In the laboratory, ThFeAsN (P4/nmm, ZrCuSiAs type) shows a superconducting temperature of 30 K.

According to lab measurements, AuBa2Ca3Cu4O11 has a superconducting temperature of 99 K.

According to lab measurements, YBa2Cu4O8 (Cmmm, approximate maximum value) has a superconducting temperature of 80 K.

In the laboratory, Ti0.5V0.5 shows a superconducting temperature of 6.09 K.

In the laboratory, MgCNi3 (perovskite, approximate value) shows a superconducting temperature of 8 K.

In the laboratory, Mg0.7Zn0.3 (amorphous, approximate value, melt-quenched) shows a superconducting temperature of 0.1 K.

According to lab measurements, YBa1.5La0.5Cu3O7 (tetragonal, nominal O7) has a superconducting temperature of 38 K.

According to lab measurements, Ta0.335Nb0.335Sc0.074Cr0.036Zr0.11Ti0.11 (Im-3m, bcc) has a superconducting temperature of 7.5 K.